Experimental results

SiC (ceramic, commercial substrate) was studied experimentally, and its thermal conductivity equals 270 W/(m K).